Values from experiment

EuIn2As2 (hexagonal, calculated from X-ray cell, 90 K) by measurement -> density 6.4 g/cm³
Po (at STP) by measurement -> density 9.3 g/cm³
P (P4 molecular solid, 298 K) by measurement -> density 1.8 g/cm³
SrSO4 (Pnma, celestine, from X-ray cell) by measurement -> density 4 g/cm³
P (white, printed as specific gravity, 293 K) by measurement -> density 1.8 g/cm³
NaAl3(OH)4(PO4)2(H2O)2 (wardite) by measurement -> density 2.9 g/cm³
NaAlCO3(OH)2 (dawsonite) by measurement -> density 2.4 g/cm³
YCr3S6 (orthorhombic) by measurement -> density 4 g/cm³
BPO4 (I-4, high-cristobalite type) by measurement -> density 2.8 g/cm³
CaSi2Al2O8(H2O)4 (gismondite) by measurement -> density 2.3 g/cm³
K4Co(CN)6 by measurement -> density 2 g/cm³
Ac (cubic, 298 K) by measurement -> density 10 g/cm³
SiO2 (β-tridymite) by measurement -> density 2.2 g/cm³
FeOOH (δ', feroxyhyte) by measurement -> density 4.2 g/cm³
Fe3O4 (magnetite, cubic) by measurement -> density 5.2 g/cm³
Mg7Si2O8(OH)6 (phase A) by measurement -> density 3 g/cm³